formula, source, monoclinic angle β [°]
FeEr4S7 (Y5S7 type), experimental, 105.61
"TeMo5O16 (monoclinic, approximate value)", experimental, 90.85
Os4Al13 (mC34), experimental, 115.15
"NaSi7O13(OH)3 (dehydrated magadiite, monoclinic, natural, vacuum dried)", experimental, 100.5
NpBr4 (monoclinic), experimental, 94.19
LaPO4 (monoclinic), experimental, 103.21
MgYbSi2O5N (diopside type pyroxene), experimental, 105.65
"Bi2NiMnO6 (ceramic, P21/n double perovskite, 500 K)", experimental, 90.184
BaNa3CaFe14Al(PO4)12(OH)2 (sigismundite), experimental, 105.73
Ca3MgSi2O8 (merwinite), experimental, 91.9
LiAlSi2O6 (α-spodumene), experimental, 110.1
"Pb2MnTeO6 (monoclinic, low-temperature phase, 14 K)", experimental, 108.43
WSBr4, experimental, 109.17
LiBaVF6 (LiBaCrF6 type), experimental, 91
CaMg(B3O3(OH)5)2(H2O)6 (inderborite), experimental, 90.29
"WO3 (ε (monoclinic), phase stable below -40 C)", experimental, 91.762
"NaCr(SiO3)2 (ureyite (diopside type), 298 K)", experimental, 107.44
"In14Sn5S26 (monoclinic, high-temperature form)", experimental, 91.2
K2Ca5(SO4)6(H2O) (goergeyite), experimental, 113.2
(K0.77Na0.16Ba0.05)Mg3(Al1.05Si2.95)O10(OH)0.7F1.3 (phlogopite 1M), experimental, 100.08
Mg9(SiO4)4(OH)2 (clinohumite), experimental, 100.8
CdBi4S7 (pavonite homologue N=2), experimental, 105.2
Ag10Ge3S11 (monoclinic), experimental, 109.91
Dy4Si2O7N2, experimental, 111.7
LiFeBO3 (monoclinic), experimental, 91.39
Ba2Mn8O16 (hollandite), experimental, 91.17
CaHPO4(H2O)2 (brushite), experimental, 118.45
Mn4Zn3(CO3)2(OH)10 (loseyite), experimental, 95.4
La2Be2O5 (monoclinic), experimental, 91.55
Dy3F(Si3O10) (fluorthalenite type), experimental, 97.281
"Ba8Si2US14 (monoclinic, 100 K)", experimental, 111.2
W25O74 (α), experimental, 98.4